For B₂LuOs, the bandgap is zero.

B₂S₃ is a wide-gap material whose bandgap is around 3.7 eV.

For Co₃B, the bandgap is zero.

What is the bandgap of HoB₁₂? It has none, as it is a metal.